| composition | formation enthalpy [kcal/mol], lab-measured |
|---|---|
| In2O3 (298 K) | -222.47 |